{"formula": "SiO2 (α-quartz)", "source": "experimental", "density [g/cm³]": 2.6}
{"formula": "Pb (fcc)", "source": "experimental", "density [g/cm³]": 11}
{"formula": "Sn2.3Pb0.7Bi2Se6 (orthorhombic, calculated from X-ray cell)", "source": "experimental", "density [g/cm³]": 7}
{"formula": "Ba5Ga2SiO4S6 (monoclinic)", "source": "experimental", "density [g/cm³]": 4.3}
{"formula": "Hg (solid)", "source": "experimental", "density [g/cm³]": 14}
{"formula": "Cd3As2 (I41cd, tetragonal)", "source": "experimental", "density [g/cm³]": 6.2}
{"formula": "FeS2 (Pnnm, marcasite)", "source": "experimental", "density [g/cm³]": 4.8}
{"formula": "Ge (300 K)", "source": "experimental", "density [g/cm³]": 5.3}
{"formula": "K1.24Lu3Nb6Cl15O6 (Pn-3, X-ray density, 293 K)", "source": "experimental", "density [g/cm³]": 4.4}
{"formula": "CsAl(SO4)2(H2O)12 (cubic, 298 K)", "source": "experimental", "density [g/cm³]": 2}
{"formula": "Sn (given as specific gravity)", "source": "experimental", "density [g/cm³]": 7.3}
{"formula": "RbMnCrF6 (cubic)", "source": "experimental", "density [g/cm³]": 3.8}